Values from experiment

When Pt (nominal value, reference material for 273-1273 K) is measured, the thermal conductivity is 73 W/(m K).
Researchers measured U (polycrystal, 400 K) and found that its thermal conductivity is 29.6 W/(m K).